Reported measurements

As measured, GaP (cubic, 298 K) is found to have a unit cell of a = 5.45 Å. PrRu3B2 (P6/mmm, hexagonal CeCo3B2 type) was studied experimentally, and its unit cell equals a = 5.554 Å. As measured, Cu5AgPbS4 (furutobeite) is found to have a unit cell of a = 20.025 Å, b = 3.963 Å, c = 9.705 Å. As measured, Ag3SCN(NO3)2 is found to have a unit cell of a = 7.6 Å, b = 7.9 Å, c = 6.5 Å. As measured, FeF2 (rutile) is found to have a unit cell of a = 4.679 Å, c = 3.304 Å. Al63.6Pd30.2Fe6.2 (Fm-3, γ, 1/0 cubic approximant) was studied experimentally, and its unit cell equals a = 15.519 Å. NaTaO3 (orthorhombic) was studied experimentally, and its unit cell equals a = 5.513 Å, b = 7.75 Å, c = 5.494 Å. As measured, Ga5Mn2 (P4/mbm, κ, Hg5Mn2 type) is found to have a unit cell of a = 8.8 Å, c = 2.69 Å. Se (hexagonal, 298 K) was studied experimentally, and its unit cell equals a = 4.355 Å, c = 4.949 Å. CaTl (Pm-3m, CsCl type) was studied experimentally, and its unit cell equals a = 3.851 Å. As measured, Pt3Hf (P63/mmc, DO24) is found to have a unit cell of a = 5.636 Å, c = 9.208 Å. KLiMn2Si4O12 (norrishite 1M) was studied experimentally, and its unit cell equals a = 5.289 Å, b = 8.914 Å, c = 10.062 Å. As measured, MnFe2(PO4)2(OH)2(H2O)4 (earlshannonite) is found to have a unit cell of a = 9.91 Å, b = 9.669 Å, c = 5.455 Å. Na2Ni2Cr(PO4)3 (α) was studied experimentally, and its unit cell equals a = 6.479 Å, c = 13.204 Å. As measured, V2O5 (orthorhombic) is found to have a unit cell of a = 11.519 Å, b = 3.564 Å, c = 4.373 Å. BaPd2 (Fd-3m, C15 Cu2Mg type) was studied experimentally, and its unit cell equals a = 7.953 Å. As measured, TiN (Fm-3m, NaCl type, stoichiometric) is found to have a unit cell of a = 4.24 Å. As measured, Cd2P2Se6 (rhombohedral) is found to have a unit cell of a = 6.512 Å. As measured, Ag3SI (Im-3m, α, 573 K) is found to have a unit cell of a = 4.994 Å. As measured, Na7Al(CO3)2(HCO3)2F4 (barentsite) is found to have a unit cell of a = 6.472 Å, b = 6.735 Å, c = 8.806 Å. BaO (Fm-3m, rocksalt) was studied experimentally, and its unit cell equals a = 5.496 Å. As measured, (BiO)2MoO4 (koechlinite) is found to have a unit cell of a = 5.49 Å, b = 16.19 Å, c = 5.49 Å. As measured, MgInCrO4 (Fd-3m, spinel) is found to have a unit cell of a = 8.588 Å. As measured, SiC (51R(2), hexagonal axes) is found to have a unit cell of a = 3.079 Å, c = 128.437 Å. As measured, Pb10(AsO4)6Cl2 (apatite) is found to have a unit cell of a = 10.25 Å. Li2Sb (P-62m, Fe2P type) was studied experimentally, and its unit cell equals a = 7.947 Å. Cu1.86Fe0.80Sn0.99S4 (cubic) was studied experimentally, and its unit cell equals a = 5.418 Å. As measured, Nb0.55Hf0.45 (cubic, quenched from 1000 C) is found to have a unit cell of a = 3.38 Å. As measured, CeVO3 (perovskite, pseudocubic cell) is found to have a unit cell of a = 3.9 Å. ZnSe (F-43m, zincblende, 298 K) was studied experimentally, and its unit cell equals a = 5.661 Å. Ca9.10Co0.90(PO4)6F2 (P63/m, apatite) was studied experimentally, and its unit cell equals a = 9.358 Å, c = 6.849 Å. As measured, Pb3Bi4Te4S5 (trigonal) is found to have a unit cell of a = 4.23 Å, c = 60 Å.